compound, source, bulk modulus [GPa]
S, lab-measured, 14.5
"TiB2 (P6/mmm, hexagonal, from single-crystal elastic constants)", lab-measured, 240
Ni(OH)2, lab-measured, 88
"CaF2 (from single-crystal elastic constants, 295.5 K)", lab-measured, 84.7
"Fe0.613Co0.387 (isothermal, pressure derivative assumed 4)", lab-measured, 166
"GaAs (heavily doped p-type, adiabatic, 300 K)", lab-measured, 75.2
"Cu (copper, adiabatic, 298 K)", lab-measured, 137.3
Fe (80 K), lab-measured, 172.1
Ba(N3)2, lab-measured, 42
(NH4)2SiF6, lab-measured, 13.1
RuAl, lab-measured, 208
B4C (298 K), lab-measured, 253.7
"PbS (polycrystal, cubic, polycrystal average from single-crystal data, 293 K)", lab-measured, 62
"W (cubic, from single-crystal elastic constants, 290 K)", lab-measured, 308.1
"Al62Cu25.5Fe12.5 (icosahedral quasicrystal, Murnaghan EOS fit)", lab-measured, 139
In, lab-measured, 37
"ZnSe (polycrystal, 298 K)", lab-measured, 59
"NaCl (Pm-3m, B2, high-pressure phase, extrapolated to zero pressure)", lab-measured, 36.2
"AlPO4 (berlinite, isothermal, pressure derivative assumed 4)", lab-measured, 36
"Zn (Rydberg-Vinet fit, updated ruby pressure scale, 300 K)", lab-measured, 62.2
Zn, lab-measured, 60
"FeCO3 (Pmm2, siderite II, high-spin state, isothermal, extrapolated to zero pressure, K' fixed at 4, 298 K)", lab-measured, 222
"MnO (Fm-3m, rocksalt)", lab-measured, 154
"KBr (isothermal, extrapolated to 0 K)", lab-measured, 18